As measured, NiFe2O4 (Fd-3m, spinel, 293 K) is found to have a saturation magnetisation of 0.34 T.

As measured, MgFe2O4 is found to have a saturation magnetisation of 0.09 T.

Ho was studied experimentally, and its saturation magnetisation equals 3.87 T.

As measured, CrO2 (298 K) is found to have a saturation magnetisation of 0.56 T.

As measured, FePt (P4/mmm, film, L10, 298 K) is found to have a saturation magnetisation of 1.382 T.

As measured, Eu1.2Lu1.8Fe4.5Ga0.5O12 (film, garnet, epitaxial film, 298 K) is found to have a saturation magnetisation of 0.0769 T.

Fe (bcc, saturation flux density) was studied experimentally, and its saturation magnetisation equals 2.1 T.

Co66.8Fe4.5Ni1.5Nb2.2Si10B15 (amorphous) was studied experimentally, and its saturation magnetisation equals 0.71 T.

Gd2.34Tb0.66Fe5O12 (film) was studied experimentally, and its saturation magnetisation equals 0.0137 T.

Y2Fe17 (P63/mmc, Th2Ni17 type, spontaneous polarisation Js, 298 K) was studied experimentally, and its saturation magnetisation equals 0.6 T.

Gd2Fe14B (tetragonal R2Fe14B, 293 K) was studied experimentally, and its saturation magnetisation equals 0.84 T.

Fe78Si12B10 (amorphous, approximate saturation induction) was studied experimentally, and its saturation magnetisation equals 1.6 T.

CuFe3N (Pm-3m, film, antiperovskite, 80 nm thick polycrystalline film; value depends on thickness, 300 K) was studied experimentally, and its saturation magnetisation equals 0.504 T.

GdFeO3 (weak ferromagnetism of canted antiferromagnet) was studied experimentally, and its saturation magnetisation equals 0.0094 T.

As measured, Fe (polycrystal, vacuum-remelted electrolytic iron, highest value obtained) is found to have a saturation magnetisation of 2.162 T.

Fe3O4 (298 K) was studied experimentally, and its saturation magnetisation equals 0.522 T.